Reported measurements

- Fe3C (cementite, site Fe_G, above Curie temperature, for Fe): quadrupole splitting (measured) 0.32 mm/s
- Ca0.2Fe1.9Mg0.1Si3.6Al0.4O10(OH)2 (smectite, octahedral Fe3+, 65% of area, for Fe, 298 K): quadrupole splitting (measured) 0.23 mm/s
- CdIn2Te4 (for Te): quadrupole splitting (measured) 3.2 mm/s
- Gd2Fe14B (16k2 site, for Fe, 298 K): quadrupole splitting (measured) 0.07 mm/s
- FeSn0.01Sb1.99 (for Fe, 300 K): quadrupole splitting (measured) 1.26 mm/s
- NOFeCl4 (for Fe, 77 K): quadrupole splitting (measured) 0.36 mm/s
- SrFeO2.78 (Fe3+ site 1, for Fe, 298 K): quadrupole splitting (measured) 1.07 mm/s
- FeAl2O4 (film, phase assigned in krypton-ion-beam-mixed Fe/Al2O3 interface layer, for Fe): quadrupole splitting (measured) 1.65 mm/s